{"formula": "Na3H(SO4)2 (for O-H)", "source": "measured", "bond length [Å]": 1.2}
{"formula": "Sn (tetrahedrally bonded form, for Sn-Sn)", "source": "measured", "bond length [Å]": 2.8}
{"formula": "Cu(NH3)2Br2 (for Cu-N)", "source": "measured", "bond length [Å]": 2}
{"formula": "AlMgBO4 (Pnma, olivine type, T-O(2) bond of tetrahedron, for B-O)", "source": "measured", "bond length [Å]": 1.6}
{"formula": "CuF2(H2O)2 (for O-H, 298 K)", "source": "measured", "bond length [Å]": 0.98}
{"formula": "K2NiF4 (I4/mmm, K2NiF4 type, two axial bonds of the octahedron, for Ni-F)", "source": "measured", "bond length [Å]": 2}
{"formula": "MnCO3 (rhodochrosite, cation-oxygen distance, six-fold site mean, for Mn-O)", "source": "measured", "bond length [Å]": 2.2}
{"formula": "V2O5 (Pmmn, α, shortest V-O bond in distorted octahedron, for V-O)", "source": "measured", "bond length [Å]": 1.6}
{"formula": "(NH4)2(Co(H2O)6)3(HPO3)4 (average over CoO6 octahedra, for Co-O)", "source": "measured", "bond length [Å]": 2.1}
{"formula": "PrBa2Cu3O7 (Pmmm, orthorhombic, Ba-O(1) bond, for Ba-O)", "source": "measured", "bond length [Å]": 2.8}
{"formula": "Mg3Si4O10(OH)2 (P-1, talc, mean of six, M2 site, for Mg-O)", "source": "measured", "bond length [Å]": 2.1}
{"formula": "AlO(OH) (diaspore (α), mean of six to O and OH, octahedral Al, for Al-O)", "source": "measured", "bond length [Å]": 1.9}